Researchers measured Si (lightly doped n-type, with Er) and found that its Schottky barrier for electrons is 0.33 eV.
Researchers measured ZnO (film, (11-20) face, with Ag, 298 K) and found that its Schottky barrier for electrons is 0.89 eV.